Experiment gives BN (hexagonal) a pressure derivative of the bulk modulus of 5.6.

Experiments find that Mg2SiO4 (Fd-3m, ringwoodite) has a pressure derivative of the bulk modulus of 4.5.